Measured properties

compound & method & grain-boundary energy [J/m²] \\
\hline
Al0.83Mn0.17 (icosahedral, enthalpic part only, average over grain boundaries, from grain-growth heat) & experiment & 0.14 \\
Pt (polycrystal, nonspecial (random) boundaries) & experiment & 0.78 \\
Cu (non-coherent twin boundary) & experiment & 0.44 \\
Fe (Fm-3m, γ, high-angle boundary) & experiment & 0.85 \\
Au (polycrystal, nonspecial (random) boundaries, 1123 K) & experiment & 0.36 \\
Cu (polycrystal, fcc, general grain boundary, 1223 K) & experiment & 0.62 \\
Ag (fcc, coherent twin boundary) & experiment & 0.008 \\
Cu (coherent twin boundary) & experiment & 0.019 \\
Cu & experiment & 0.53 \\
W (typical value, 2273 K) & experiment & 1.1 \\
Pd (fcc, twin boundary) & experiment & 0.097 \\
Fe (low-angle boundary, misorientation 7.69 deg) & experiment & 0.76 \\
Au (polycrystal, average high-angle boundary, free energy, 1273 K) & experiment & 0.38 \\
Al (general grain boundary, not twin) & experiment & 0.33 \\
Al (high-angle grain boundary) & experiment & 0.32 \\
Fe (polycrystal, δ, average high-angle boundary, free energy, 1723 K) & experiment & 0.47 \\
Cu (twin boundary) & experiment & 0.021 \\